## BiO (298 K)
Measured results
formation enthalpy: -208.6 kJ/mol

## UGe
Measured results
formation enthalpy: -61.9 kJ/mol

## C (diamond, 298 K)
Measured results
formation enthalpy: 1.8975 kJ/mol

## Ba3(PO4)2 (298.15 K)
Measured results
formation enthalpy: -4174 kJ/mol

## YbCl3 (C2/m, 298 K)
Measured results
formation enthalpy: -956.9 kJ/mol

## As (yellow, relative to grey arsenic)
Measured results
formation enthalpy: 14.6 kJ/mol

## Cd3As2 (298 K)
Measured results
formation enthalpy: -60.69 kJ/mol

## OsO2 (P42/mnm, tetragonal, 298 K)
Measured results
formation enthalpy: -295 kJ/mol

## Se4N4 (298 K)
Measured results
formation enthalpy: 704 kJ/mol

## Ca3Al2(OH)12 (298 K)
Measured results
formation enthalpy: -5537.3 kJ/mol

## Sr3UO6 (from dissolution in 6.00 M HNO3, 298 K)
Measured results
formation enthalpy: -3263.1 kJ/mol

## RbO2 (298 K)
Measured results
formation enthalpy: -284.7 kJ/mol

## Cs2S (298 K)
Measured results
formation enthalpy: -360 kJ/mol

## CaSO4 (anhydrite III, 298 K)
Measured results
formation enthalpy: -1420 kJ/mol

## NiCl2(H2O)6 (C2/m, 298 K)
Measured results
formation enthalpy: -2115 kJ/mol

## TiH2 (cubic, 298 K)
Measured results
formation enthalpy: -144 kJ/mol